Laboratory data

In the laboratory, SiO2 (liquid metal, no Ti added, with Sn, 1423 K) shows a work of adhesion of 0.198 J/m².

In the laboratory, C (diamond, liquid alloy, with Sn0.995Ti0.005, 1423 K) shows a work of adhesion of 0.855 J/m².

According to lab measurements, Al2O3 (liquid metal, with Ag, 1270 K) has a work of adhesion of 0.38 J/m².

In the laboratory, SiC (ceramic, liquid metal with 1.1 at% Si, hot-pressed SiC with B4C, with Cu, 1408 K) shows a work of adhesion of 0.344 J/m².

In the laboratory, C (diamond, liquid metal, with Ag, 1273 K) shows a work of adhesion of 0.45 J/m².

According to lab measurements, SiO2 (adhesion of two- to five-layer graphene, with C) has a work of adhesion of 0.31 J/m².

In the laboratory, Y2O3 (liquid metal, oxygen partial pressure 1e-20 Pa, hypostoichiometric oxide Y2O(3-x), with U, 1673 K) shows a work of adhesion of 2.2 J/m².

According to lab measurements, C (diamond, liquid metal, with Cu, 1423 K) has a work of adhesion of 0.21 J/m².